Values from experiment

Measurements on La0.64Ti0.92Nb0.08O2.99 (P4/mmm, powder, A-site-deficient double perovskite, tetragonal, 1631 K) yield a unit cell of a = 3.917 Å, c = 7.925 Å. Measurements on YNiAl4 (YNiAl4 type) yield a unit cell of a = 4.08 Å, c = 6.62 Å. Measurements on Ba0.995Ce0.005Ti0.99875O3 (P4mm, ceramic, tetragonal perovskite, spark plasma sintered 1050 °C, re-oxidised, 298 K) yield a unit cell of a = 4 Å, c = 4.022 Å. By experiment, one obtains for Ti2AlNb (O, orthorhombic, approximate stoichiometry) a unit cell of b = 9.4 Å. Measurements on Fe (Fm-3m, γ, fcc, 1158 K) yield a unit cell of a = 3.65 Å. By experiment, one obtains for Mn2.4Zn0.4Sn0.2O4 (I41/amd, hausmannite type, quenched from 1100 C) a unit cell of c = 9.285 Å. By experiment, one obtains for Cs2BaFe(CN)6(H2O)2 a unit cell of a = 8.799 Å, b = 7.555 Å, c = 11.607 Å. By experiment, one obtains for CuBe (Pm-3m, γ, CsCl type, equilibrium precipitate in Cu-Be alloy) a unit cell of a = 2.7 Å.